Experiments find that Na2B4O7(H2O)10 (monoclinic) has a melting point of 75 °C.
Experiments find that CrCl2 (orthorhombic) has a melting point of 820 °C.
Experiment gives Pb4SiO6 (γ) a melting point of 727 °C.
Experiments find that WC (hexagonal, incongruent, melts with decomposition) has a melting point of 2940 °C.
Experiments find that MgAl2O4 (Fd-3m, spinel) has a melting point of 2105 °C.
Experiment gives HgCl2 a melting point of 288 °C.
Experiment gives P (white (yellow) phosphorus) a melting point of 44 °C.
Experiments find that K2SO4 has a melting point of 1077 °C.
Experiment gives Li4GeS4 a melting point of 858 °C.
Experiment gives LiH a melting point of 688.7 °C.
Experiments find that YB2 (congruent) has a melting point of 2100 °C.
Experiments find that Zr2Sb has a melting point of 1900 °C.
Experiment gives Mg17Al12 (β, approximate) a melting point of 460 °C.
Experiment gives CsCN a melting point of 528 °C.
Experiment gives NOBr3 (solid) a melting point of -40 °C.
Experiment gives LiHo(SO4)2 (incongruent) a melting point of 681 °C.
Experiment gives YVO4 (tetragonal, Nd-doped laser crystal) a melting point of 1825 °C.
Experiments find that CoAs3 (Im-3, skutterudite, incongruent (peritectic temperature)) has a melting point of 960 °C.
Experiment gives RbSr2Br5 (congruent) a melting point of 596 °C.
Experiments find that USi2 (I41/amd, ThSi2 type) has a melting point of 1700 °C.
Experiments find that Nb has a melting point of 2463 °C.
Experiments find that Ni3P (incongruent) has a melting point of 970 °C.
Experiments find that Sr0.47Ca0.53SiO3 (minimum melting point of solid solution series) has a melting point of 1474 °C.
Experiments find that Be12Nb (tetragonal) has a melting point of 1672 °C.